formula & method & size of the valence band offset [eV] \\
\hline
Ge (film, (111) face, Ge on GaAs (111)Ga (2x2), 20 A Ge, with GaAs, Ge's edge is higher) & experiment & 0.46 \\
CdS (film, wurtzite, textured CdS(0001) film on MoTe2(0001), with MoTe2, MoTe2's edge is higher) & experiment & 0.9 \\
CuInSe2 (with CdS) & experiment & 0.8 \\
ZnO (with GaN, GaN's edge is higher) & experiment & 0.8 \\
GaP (Ge overlayer on f substrate, with Ge, Ge's edge is higher) & experiment & 0.8 \\
Si (with InP) & experiment & 0.57 \\
In0.53Ga0.47As (with In0.52Al0.48As) & experiment & 0.22 \\
CdTe (amorphous Si on cleaved CdTe, with Si) & experiment & 0.75 \\
InN (on n-type GaN, with GaN) & experiment & 1.07 \\
GaAs (with Al0.3Ga0.7As) & experiment & 0.1 \\
Si (amorphous, film, both layers hydrogenated (a-Si:H/a-Si3N4:H), with Si3N4, Si's edge is higher) & experiment & 1.2 \\
AlN (film, AlN/GaN order, SiC or Al2O3 substrate, with GaN, GaN's edge is higher) & experiment & 0.57 \\